[lab-measured] Ag (specific gravity of native mineral): density = 10 g/cm³
[lab-measured] B4C (polycrystal, fully converted fibers, no porosity): density = 2.5 g/cm³
[lab-measured] CuFe2O4 (spinel): density = 5.3 g/cm³
[lab-measured] Cu2PbSiS4 (α, trigonal, calculated from X-ray cell): density = 5.1 g/cm³
[lab-measured] LiAlO2 (α, theoretical density): density = 3.4 g/cm³
[lab-measured] Ba(PO3)2 (amorphous, melt-quenched glass): density = 3.7 g/cm³
[lab-measured] Hf (P63/mmc, hcp, calculated, consistent with lattice constants): density = 13 g/cm³
[lab-measured] Zr2Si (I4/mcm, CuAl2 type): density = 6 g/cm³